{"formula": "Si (donor, (0/+), interstitial, for Cr)", "source": "measured", "defect level below the conduction band [eV]": 0.22}
{"formula": "Si (acceptor, for Au)", "source": "measured", "defect level below the conduction band [eV]": 0.54}
{"formula": "Si (electron trap, quenched, for Ag)", "source": "measured", "defect level below the conduction band [eV]": 0.51}
{"formula": "Si (donor, pair axis <111>, for Mn-Ga pair)", "source": "measured", "defect level below the conduction band [eV]": 0.42}